Values from experiment

composition, source, activation energy of ionic conduction [eV]
"KBr (intrinsic, high-temperature range, 773 to 998 K)", experimental, 1.9734
"AgBr (from fit of sigma, not sigma T, 248 to 695 K)", experimental, 0.66
"KCl (intrinsic, 773 to 998 K)", experimental, 2.02
"NaAl11O17 (beta-alumina, for Na)", experimental, 0.24
"Li3N (for Li, along c, 300 to 500 K)", experimental, 0.49
"Li6.6P0.4Ge0.6S5I (argyrodite, for Li)", experimental, 0.21
"KBr (Fm-3m, NaCl structure, 333 to 463 K)", experimental, 0.65
"SrCl2 (from sigma T fit, 653 to 933 K)", experimental, 1.25
"LiI (Fm-3m, NaCl structure, 523 to 623 K)", experimental, 0.92
"Y0.20Mo0.05Er0.05Bi0.70O1.575 (Fm-3m, ceramic, cubic fluorite, low-temperature range, for O, 723 to 923 K)", experimental, 0.9425
Ag4RbI5 (for Ag), experimental, 0.1
"BaCe0.85Eu0.15O3 (ceramic, perovskite, bulk (grain interior) proton conduction in humid air, fit to sigma*T, oxygen-deficient O3-delta, for H)", experimental, 0.6
"(ZrO2)0.9(Y2O3)0.1 (for O, 673 to 773 K)", experimental, 1.09
"Ca10(PO4)6(OH)2 (ceramic, hydroxyapatite, at 100 kHz, sintered at 1200 C, for H, 723 to 873 K)", experimental, 0.39
"(ZrO2)0.92(Yb2O3)0.08 (Fm-3m, fluorite, for O)", experimental, 0.75
"(ZrO2)0.92(Y2O3)0.08 (ceramic, approximate value, for O)", experimental, 0.8